Values from experiment

In the laboratory, Ra (bcc) shows a melting point of 700 °C.
According to lab measurements, Zn (P63/mmc, hcp) has a melting point of 420 °C.
According to lab measurements, MoB2 has a melting point of 2380 °C.
In the laboratory, Tl4GeS4 shows a melting point of 417 °C.
In the laboratory, H3PO4 shows a melting point of 40 °C.
In the laboratory, HfC (face centered cubic) shows a melting point of 3890 °C.
According to lab measurements, CoAs3 (Im-3, skutterudite, incongruent (peritectic temperature)) has a melting point of 960 °C.
In the laboratory, CsNO3 shows a melting point of 414 °C.
In the laboratory, HfO2 shows a melting point of 2760 °C.
According to lab measurements, Ar (solid, melting or triple point, at own vapour pressure) has a melting point of -189 °C.
According to lab measurements, Rh (Fm-3m, fcc) has a melting point of 1960 °C.
In the laboratory, CuZr shows a melting point of 935 °C.
According to lab measurements, CaSiO3 (α-CS) has a melting point of 1540 °C.
According to lab measurements, TiN (Fm-3m, rocksalt) has a melting point of 3030 °C.
According to lab measurements, Ag7GeS5I has a melting point of 907 °C.
In the laboratory, SiO2 (tridymite, metastable) shows a melting point of 1680 °C.
In the laboratory, NaBr (Fm-3m, NaCl type) shows a melting point of 750 °C.
In the laboratory, RbH2PO4 (in a closed container) shows a melting point of 283 °C.
According to lab measurements, Al4Cu9 (body-centred cubic) has a melting point of 1030 °C.
According to lab measurements, Nb3Ga (Pm-3n, A15, incongruent, peritectic) has a melting point of 1860 °C.
In the laboratory, Na5V3F14 shows a melting point of 810 °C.
According to lab measurements, K3SmI6 (α) has a melting point of 544 °C.
In the laboratory, GaBr2 (β) shows a melting point of 165 °C.
In the laboratory, PbTe (cubic) shows a melting point of 930 °C.
In the laboratory, PbF2 (β) shows a melting point of 822 °C.
According to lab measurements, Ge has a melting point of 950 °C.
In the laboratory, PoCl4 (in Cl2) shows a melting point of 300 °C.
According to lab measurements, Si (approximate value) has a melting point of 1410 °C.
In the laboratory, CdSb shows a melting point of 452 °C.
According to lab measurements, Cr has a melting point of 1900 °C.
According to lab measurements, PF2Cl has a melting point of -165 °C.
In the laboratory, UN (fcc, at nitrogen pressure of at least 0.25 MPa) shows a melting point of 2850 °C.